Values from experiment

[measured] KFe3(SO4)2(OH)6 (R-3m, jarosite, major doublet (87%) of two-doublet fit, natural mineral, for Fe, 298 K): quadrupole splitting = 1.28 mm/s
[measured] FeOOH (powder, β, paramagnetic; annealed at 453 K, for Fe, 298 K): quadrupole splitting = 0.74 mm/s
[measured] La2Fe14B (8j1 site, for Fe, 298 K): quadrupole splitting = 0.15 mm/s
[measured] TeO2 (for Te, 80 K): quadrupole splitting = 6.63 mm/s
[measured] AuCN (for Au, 4.2 K): quadrupole splitting = 8.39 mm/s
[measured] FeOOH (akaganeite (β), first of two doublets, for Fe, 297 K): quadrupole splitting = 0.55 mm/s
[measured] Mg0.95Fe0.05SiO3 (perovskite, 12-coordinated Fe2+; quenched from 25 GPa, for Fe, 298 K): quadrupole splitting = 1.58 mm/s
[measured] FeAsS (arsenopyrite, for Fe, 77 K): quadrupole splitting = 1.07 mm/s
[measured] ZnFe2O4 (Fd-3m, spinel, paramagnetic, stoichiometric, for Fe): quadrupole splitting = 0.336 mm/s
[measured] CaMg0.8Fe0.2Si2O6 (diopside, Fe2+, natural clinopyroxene, for Fe, 300 K): quadrupole splitting = 1.96 mm/s
[measured] FeSO4(H2O)7 (melanterite, mineral in coal, for Fe, 298 K): quadrupole splitting = 3.18 mm/s
[measured] Fe1.33Nb2.67Se10 (site A doublet, octahedral chain, for Fe, 190 K): quadrupole splitting = 0.68 mm/s
[measured] Fe6(OH)12CO3(H2O)3 (trebeurdenite, Fe2+ doublet, for Fe, 78 K): quadrupole splitting = 2.9 mm/s
[measured] BaFe2Se3 (powder, for Fe, 298 K): quadrupole splitting = 0.74 mm/s
[measured] RbFeF3 (powder, site I, stress-free, for Fe, 81 K): quadrupole splitting = 1.77 mm/s
[measured] KMg1.6Fe1.2Mn0.1Ti0.1AlSi3O10(OH)2 (mica, octahedral Fe3+, 8% of area, for Fe, 298 K): quadrupole splitting = 0.8 mm/s
[measured] CuGaTe2 (for Te): quadrupole splitting = 3.7 mm/s
[measured] AlFeF5(H2O)2 (for Fe, 80 K): quadrupole splitting = 3.01 mm/s
[measured] Li3Fe2(PO4)3 (for Fe, 300 K): quadrupole splitting = 0.315 mm/s
[measured] Gd2Fe14B (4g site, for Gd, 4.2 K): quadrupole splitting = 4.96 mm/s
[measured] Ca0.4Fe1.6Si2O6 (pyroxene, Fe2+ at M1, 3Fe neighbours, synthetic, for Fe, 298 K): quadrupole splitting = 2.783 mm/s
[measured] FeSb2S4 (berthierite, for Fe, 300 K): quadrupole splitting = 2.67 mm/s
[measured] Fe2F5(H2O)7 (powder, Fe3+ in FeF5(OH2) octahedra, for Fe, 300 K): quadrupole splitting = 0.58 mm/s
[measured] Zn1.9Sn0.9Fe0.2O4 (Fd-3m, spinel, for Fe, 295 K): quadrupole splitting = 0.47 mm/s
[measured] CaFe3Si2O8(OH) (ilvaite, Fe(II) on B site, for Fe, 190 K): quadrupole splitting = 2.23 mm/s
[measured] Mg0.44Fe0.20Ca0.36SiO3 (augite, Fe2+ at M2 site, heated at 675 C, for Fe, 77 K): quadrupole splitting = 2.04 mm/s
[measured] Mg0.6Zn0.4Fe2O4 (Fd-3m, spinel, octahedral B site, magnetic sextet, for Fe, 78 K): quadrupole splitting = 0.01 mm/s
[measured] Zr76Fe24 (amorphous, average of distribution, meltspun, for Fe, 298 K): quadrupole splitting = 0.55 mm/s
[measured] FeOOH (akaganéite (β), for Fe, 298 K): quadrupole splitting = 0.5 mm/s
[measured] Fe2(PO4)O (Pnma, α, Fe(III) site, for Fe, 295 K): quadrupole splitting = 1.024 mm/s
[measured] Fe2TiO5 (pseudobrookite, octahedral Fe3+, 54% component, for Fe, 298 K): quadrupole splitting = 0.52 mm/s